Strontium niobium oxynitride (SrNbO2N) ($E_g$ = 1.8 eV) is a semiconductor.

For FeNb4Se8, the band gap is zero.